Experimental results

By experiment, one obtains for Er (for Er) a diffusion prefactor D0 of 4.5 cm²/s.

By experiment, one obtains for AgI (α, for Ag, 451 to 701 K) a diffusion prefactor D0 of 0.00016 cm²/s.

By experiment, one obtains for Cr (solid solution, combined ranges 140-162 and 1150-1600 C, for C) a diffusion prefactor D0 of 0.0087 cm²/s.

By experiment, one obtains for Fe0.952Ge0.048 (polycrystal, for Fe, 1173 to 1473 K) a diffusion prefactor D0 of 4.8 cm²/s.

By experiment, one obtains for Si (for B) a diffusion prefactor D0 of 0.065 cm²/s.

By experiment, one obtains for Mg2SiO4 (forsterite, for Fe, along c, 1398 to 1573 K) a diffusion prefactor D0 of 0.031 cm²/s.

By experiment, one obtains for Ag0.55Mg0.45 (Pm-3m, B2, for Ag, 773 to 973 K) a diffusion prefactor D0 of 0.9 cm²/s.

By experiment, one obtains for CoO (paired with activation energy 151 kJ/mol, for O) a diffusion prefactor D0 of 5.9e-06 cm²/s.

By experiment, one obtains for Fe2Al (A2/B2, approximate composition, for In) a diffusion prefactor D0 of 21 cm²/s.

By experiment, one obtains for Fe (α, ferromagnetic, for Fe) a diffusion prefactor D0 of 2 cm²/s.

Measurements on Mg (hcp, for Mg, along c, 775 to 906 K) yield a diffusion prefactor D0 of 1.78 cm²/s.

Measurements on Ti (Im-3m, β (bcc), for H) yield a diffusion prefactor D0 of 0.002 cm²/s.

By experiment, one obtains for Pb (for Pb, 450 to 600 K) a diffusion prefactor D0 of 0.28 cm²/s.

Measurements on Ag0.9911Sb0.0089 (for Sb, 843 to 983 K) yield a diffusion prefactor D0 of 0.17 cm²/s.

Measurements on SiC (for Cr, 1973 to 2173 K) yield a diffusion prefactor D0 of 0.23 cm²/s.

By experiment, one obtains for Si (self-diffusion, single Arrhenius fit, for Si) a diffusion prefactor D0 of 423 cm²/s.

By experiment, one obtains for Cd (for Ag, along c, 473 to 583 K) a diffusion prefactor D0 of 1.41 cm²/s.

Measurements on Fe (δ, for Fe, 1701 to 1765 K) yield a diffusion prefactor D0 of 2.01 cm²/s.

By experiment, one obtains for Ni (dilute solute, chemical diffusion, for Ti) a diffusion prefactor D0 of 0.86 cm²/s.

By experiment, one obtains for Si (intrinsic, ion implant predeposition, for As) a diffusion prefactor D0 of 22.9 cm²/s.

By experiment, one obtains for Cu (interdiffusion, dilute limit, for Pt, 1023 to 1348 K) a diffusion prefactor D0 of 0.67 cm²/s.

By experiment, one obtains for Ge (for P) a diffusion prefactor D0 of 2.5 cm²/s.

Measurements on Sn (for Cu, in the basal plane, 413 to 493 K) yield a diffusion prefactor D0 of 0.0024 cm²/s.

By experiment, one obtains for Ni0.97S (for S, in the basal plane, 1073 to 1153 K) a diffusion prefactor D0 of 2200000 cm²/s.